NaNbO3 by measurement -> band gap 3.48 eV
GaAs (F-43m, zincblende, approximate) by measurement -> band gap 1.4 eV
GaAs (direct E0 gap, Varshni fit extrapolated to 0 K, spectroscopic ellipsometry, 0 K) by measurement -> band gap 1.52 eV
PdSe2 (thermal gap) by measurement -> band gap 0.4 eV
AgInS2 (tetragonal chalcopyrite-type) by measurement -> band gap 1.87 eV
ZnO (direct) by measurement -> band gap 3.3 eV
Al2O3 (film, ALD film, REELS onset) by measurement -> band gap 6.77 eV
GaAs (crystalline) by measurement -> band gap 1.4 eV
C (Fd-3m, diamond) by measurement -> band gap 5.39 eV
ZnS (cubic, 298 K) by measurement -> band gap 3.54 eV
HfO2 by measurement -> band gap 5.55 eV
Al2O3 by measurement -> band gap 9.2 eV
GaSb (direct, 300 K) by measurement -> band gap 0.73 eV
Li2BaGeSe4 (tetragonal) by measurement -> band gap 2.4 eV
BC2N (film, hexagonal, direct, approximate, CVD film on h-BN, scanning tunnelling spectroscopy) by measurement -> band gap 2.0 eV
HfSe2 by measurement -> band gap 1.1 eV
SrTiO3 (cubic perovskite) by measurement -> band gap 3.18 eV
P (Cmce, black phosphorus, direct, bulk, approximate) by measurement -> band gap 0.3 eV
KBr (approximate, exciton absorption not clearly separated, optical absorption) by measurement -> band gap 7.5 eV
Li3GaN2 (cubic) by measurement -> band gap 4.15 eV
CuAlS2 (thermal gap, 300 K) by measurement -> band gap 3.5 eV
PbS (liquid-helium temperature where available) by measurement -> band gap 0.29 eV
In6Se7 (monoclinic, In6Te7 type, indirect) by measurement -> band gap 0.34 eV
Pb0.988Mn0.012Te (film, liquid-helium temperature, from magneto-optical band parameters) by measurement -> band gap 0.23 eV
GaP (indirect, 77 K) by measurement -> band gap 2.34 eV
RbPb2Nb3O10 by measurement -> band gap 2.6 eV
Cu1.8S (film, digenite) by measurement -> band gap 1.75 eV
MgTi2O5 (Cmcm, pseudobrookite) by measurement -> band gap 3.4 eV
CuFeS2 (I-42d, chalcopyrite, approximate value, n-type) by measurement -> band gap 0.5 eV
InP (F-43m, zincblende, direct, extrapolated to 0 K, 0 K) by measurement -> band gap 1.42 eV
SiC (P63mc, 4H, approximate) by measurement -> band gap 3.2 eV
InAs (cubic, direct, 300 K) by measurement -> band gap 0.36 eV